Reported measurements

When Si ((100) face, n-type, metastable silicide, with Pt2Si3) is measured, the Schottky barrier for electrons is 0.74 eV. When Si ((111) face, intimate contact on vacuum-cleaved surface, with Pt) is measured, the Schottky barrier for electrons is 0.82 eV. When SiC (P63mc, (0001) face, 4H, n-type, ideality 1.01, with Pt) is measured, the Schottky barrier for electrons is 1.39 eV. Researchers measured SiC (6H, n-type, as-deposited contact, with Ni) and found that its Schottky barrier for electrons is 1.25 eV. Researchers measured CdTe (n-type, highest reported value, with Pb, 300 K) and found that its Schottky barrier for electrons is 0.68 eV. Researchers measured Si (n-type Si, with MoSi2) and found that its Schottky barrier for electrons is 0.64 eV. When GaAs ((110) face, n-type, atomically clean surface, with W, 300 K) is measured, the Schottky barrier for electrons is 0.8 eV. When Si ((100) face, n-type, polycrystalline contact, with TiN) is measured, the Schottky barrier for electrons is 0.55 eV. When KAl2(AlSi3O10)(OH)2 (film, muscovite, with Au) is measured, the Schottky barrier for electrons is 0.8 eV. When ZnSe (n-type, highest reported value, with Pt, 300 K) is measured, the Schottky barrier for electrons is 1.4 eV. When SiC (P63mc, (0001) face, 6H, n-type epitaxial, 5% HF-treated surface, with Ti, 298 K) is measured, the Schottky barrier for electrons is 0.68 eV. Researchers measured HfO2 (film, polycrystalline ALD film, with TiN) and found that its Schottky barrier for electrons is 2.6 eV. When Si ((111) face, intimate contact on vacuum-cleaved surface, with Cu) is measured, the Schottky barrier for electrons is 0.75 eV. When SiC (P63mc, (0001) face, 4H, annealed at 400 C, with Ti) is measured, the Schottky barrier for electrons is 1.2 eV. Researchers measured GaAs (with Sc0.2Yb0.8As) and found that its Schottky barrier for electrons is 0.84 eV. Researchers measured GaP (n-type, with Au, 300 K) and found that its Schottky barrier for electrons is 1.18 eV.